Experimental results

composition	heat capacity (measured) [cal/(mol K)]
C (Fd-3m, diamond, 283.7 K)	1.354